compound	unit cell (experimental)
Co2SiO4 (α, olivine type)	a = 10.298 Å, b = 5.999 Å, c = 4.78 Å
Li10SnP2S12 (tetragonal, 298 K)	a = 8.751 Å, c = 12.799 Å
Fe10S11 (11C pyrrhotite, orthorhombic)	a = 6.892 Å, c = 63.184 Å
K2S (Fm-3m, antifluorite)	a = 7.391 Å